Measured properties

CaZn2(PO4)2(H2O)2 (at 589 nm, parascholzite, middle principal value) by measurement -> refractive index 1.588
ZnSe (at 800 nm) by measurement -> refractive index 2.511
CaSO4 (at 589 nm, anhydrite, natural fibrous mineral, least principal value) by measurement -> refractive index 1.569
SiO2 (at 589.3 nm, quartz, birefringent) by measurement -> refractive index 1.542
SnO2 (P42/mnm, at 589 nm, cassiterite, mean of the principal indices) by measurement -> refractive index 2.04
SiO2 (amorphous, film) by measurement -> refractive index 1.48
NaCa2Al5Si5O20(H2O)6 (at 589 nm, thomsonite, natural, Old Kilpatrick, near-ideal composition, least principal value) by measurement -> refractive index 1.529
Au (at 2000 nm) by measurement -> refractive index 0.56
Ca0.45Fe1.92Mg0.60Mn0.03Al2Si3O12 (Ia-3d, at 589 nm, garnet, natural garnet, composition from end-member percentages) by measurement -> refractive index 1.788
Na2Al2Si3O10(H2O)2 (at 589 nm, natrolite, least principal value) by measurement -> refractive index 1.477
Li2SO4(H2O) (P21, at 589 nm, greatest principal value) by measurement -> refractive index 1.483
ThO2 (film, at 400 nm, 71.3 nm film, graded-index model with dispersion formula) by measurement -> refractive index 1.814
Ge (at 10000 nm, 300 K) by measurement -> refractive index 4.0032
Si (at 600 nm, 300 K) by measurement -> refractive index 3.97
Na6Si2O7(H2O)11 (at 589 nm, middle principal value) by measurement -> refractive index 1.51
(KMgClSO4)4(H2O)11 (at 589 nm, kainite, greatest principal value) by measurement -> refractive index 1.516
Cu (film, at 650 nm, vacuum-deposited thin film) by measurement -> refractive index 0.142
Ca4Al2O6Br2(H2O)10 (at 589 nm, along c) by measurement -> refractive index 1.546
Ca2BaSi3O9 (P-1, at 589 nm, walstromite, greatest principal value) by measurement -> refractive index 1.685
Si3N4 (film, approximate, antireflection coating) by measurement -> refractive index 1.9
Ca4O3I2(H2O)15 (at 589 nm, middle principal value) by measurement -> refractive index 1.575
LiNbO3 (R3c, at 4000 nm, 0.5 wt% MgO added, in the basal plane, 298 K) by measurement -> refractive index 2.1193
BaAl2Si2O8 (at 589 nm, celsian, natural mineral, 95 mol% celsian, greatest principal value) by measurement -> refractive index 1.59
SrMoO4 (I41/a, approximate, Pr-doped laser crystal, in the basal plane) by measurement -> refractive index 1.878